Reported measurements

Researchers measured CoFe2O4 (Fd-3m, spinel, K1, 298 K) and found that its magnetic anisotropy constant is 0.2 MJ/m³.
When Fe0.55Pt0.45 (P4/mmm, film, L1_0, 298 K) is measured, the magnetic anisotropy constant is 4.6 MJ/m³.